[experimental] SrO (cubic, 1373 K): thermal conductivity = 2 W/(m K)
[experimental] SiO2 (amorphous, wet fused silica (Type III)): thermal conductivity = 1.31 W/(m K)
[experimental] Hf0.75Zr0.25NiSn0.975Sb0.025 (half-Heusler, 298 K): thermal conductivity = 7.1 W/(m K)
[experimental] Zn (along c, 298 K): thermal conductivity = 124.2 W/(m K)
[experimental] H2O (ice, along c, 273 K): thermal conductivity = 2.3 W/(m K)
[experimental] ZrC (cubic): thermal conductivity = 21 W/(m K)
[experimental] Fe3O4 (magnetite, 304 K): thermal conductivity = 7 W/(m K)
[experimental] W (2273 K): thermal conductivity = 98 W/(m K)
[experimental] Si0.75Ge0.25 (amorphous, film, sputtered film, out-of-plane, 298 K): thermal conductivity = 0.76 W/(m K)
[experimental] CaF2: thermal conductivity = 8.4 W/(m K)
[experimental] Cu (298 K): thermal conductivity = 415 W/(m K)
[experimental] KGd(WO4)2 (wolframite type, along c): thermal conductivity = 3.4 W/(m K)
[experimental] BeO (ceramic, purity above 99.5%, 1273 K): thermal conductivity = 18 W/(m K)
[experimental] CaF2 (Fm-3m, fluorite, 373 K): thermal conductivity = 9 W/(m K)
[experimental] Na (Im-3m, bcc, 298 K): thermal conductivity = 132 W/(m K)
[experimental] BaCu2Te2 (as-prepared, degenerate semiconductor, probably Cu-deficient, 300 K): thermal conductivity = 2.3 W/(m K)